Experiment gives KMg3AlSi3O10(OH)2 (phlogopite, 298 K) a formation enthalpy of -6211.8 kJ/mol. Experiment gives FeS (298 K) a formation enthalpy of -100.1 kJ/mol. Experiments find that Mn(NO3)2(H2O)3 (298 K) has a formation enthalpy of -1485.3 kJ/mol. Experiment gives VN (cubic, 298 K) a formation enthalpy of -217.1 kJ/mol.